Values from experiment

formula	unit cell (measured)
FePSe (arsenopyrite type, 298 K)	a = 5.77 Å
Cs2RuF6 (powder, hexagonal)	a = 6.23 Å, c = 5 Å
K4Cu8Ge3S12 (cubic)	a = 17.68 Å
Ba4.2Nd8.2BiTi18O54 (ceramic)	a = 12.21 Å, b = 22.32 Å
Fe0.8Be0.2 (Im-3m, bcc (A2), solid solution)	a = 2.81 Å
Mg3La (probably Fe3Al type (D0_3), originally reported as B32 structure)	a = 7.51 Å
Er6Co2Ga (Ho6Co2Ga type)	a = 9.25 Å, b = 9.37 Å, c = 9.78 Å
Np (α (orthorhombic))	a = 6.66 Å, b = 4.72 Å, c = 4.89 Å
LiNi0.8Co0.1Mn0.1O2 (R-3m, powder, α-NaFeO2 type, 107% Li added in synthesis, trace Li2CO3)	a = 2.87 Å, c = 14.2 Å
CrNbO4 (rutile)	a = 4.64 Å, c = 3.01 Å
CuSO4(H2O)5 (triclinic)	a = 6.12 Å, b = 10.7 Å, c = 5.97 Å
Ru0.9807Rh0.0193 (uncorrected for refraction, 298 K)	a = 2.71 Å, c = 4.28 Å
TiO2 (TiO2-II, 298 K)	c = 4.9 Å
CeAuPb (P63/mmc, powder, CaIn2 type)	a = 4.8 Å, c = 7.74 Å
Hf6Co16Ge7 (Fm-3m, Mg6Cu16Si7 type)	a = 11.57 Å
CuPbTeO5 (triclinic)	a = 12.27 Å, b = 6.41 Å, c = 11.26 Å